Values from experiment

Experiments find that HgS (α-HgS, direct) has a band gap of 2.1 eV.
Experiment gives Sn (grey tin, semimetal, T up to about 10 K, 10 K) a band gap of 0.0 eV.